- SiC (P63mc, 4H, acceptor, hexagonal site, for Al): defect level above the valence band (measured) 191 meV
- SiC (R3m, 15R, acceptor, second cubic site, for Ga): defect level above the valence band (measured) 311 meV
- GaN (acceptor, substitutional, approximate activation energy, for Mg): defect level above the valence band (measured) 160 meV
- GaAs (for Ge): defect level above the valence band (measured) 41.2 meV
- Si (acceptor, for Ga): defect level above the valence band (measured) 72.6 meV
- CuInS2 (film, acceptor, for In vacancy): defect level above the valence band (measured) 116 meV
- In0.53Ga0.47As (acceptor, for Mn): defect level above the valence band (measured) 52.5 meV
- C (diamond, acceptor, for B): defect level above the valence band (measured) 365 meV